Ti (at 10000 nm, bulk sample) | lab-measured | extinction coefficient 17.8
Si (at 590 nm, 300 K) | lab-measured | extinction coefficient 0.022
InP (at 310 nm, 524 K) | lab-measured | extinction coefficient 1.7843
HfO2 (film, at 382.5 nm) | lab-measured | extinction coefficient 0.00078
Al (at 1060 nm) | lab-measured | extinction coefficient 10
Pt (at 431 nm) | lab-measured | extinction coefficient 2.83
Nb2O5 (film, at 500 nm) | lab-measured | extinction coefficient 0.0023
GeSb2Te4 (Fm-3m, film, at 650 nm, rock salt, metastable crystalline) | lab-measured | extinction coefficient 4.2
GaAs (at 653 nm) | lab-measured | extinction coefficient 0.179
InP (at 746.9 nm, 740 K) | lab-measured | extinction coefficient 0.34305
Au (at 633 nm) | lab-measured | extinction coefficient 3
Ag (at 1064 nm) | lab-measured | extinction coefficient 7.36
Fe (at 800 nm) | lab-measured | extinction coefficient 3.7
GaP (at 71800 nm) | lab-measured | extinction coefficient 0.00434
Au (at 589.3 nm) | lab-measured | extinction coefficient 3.2
Au (at 354.3 nm) | lab-measured | extinction coefficient 1.75
Al (film, at 650 nm, evaporated) | lab-measured | extinction coefficient 7.11
SiC (at 400 nm, hexagonal, in the basal plane) | lab-measured | extinction coefficient 0.000191
Ir (at 1000 nm) | lab-measured | extinction coefficient 6.2
GaSb (at 619.9 nm, 300 K) | lab-measured | extinction coefficient 1.378
H2O (at 83000 nm, ice, 263 K) | lab-measured | extinction coefficient 0.22
Be (at 11.1 nm, near absorption edge, low-absorption side) | lab-measured | extinction coefficient 0.001
Ag (at 400 nm, 298 K) | lab-measured | extinction coefficient 1.95
Au (at 10000 nm) | lab-measured | extinction coefficient 67.5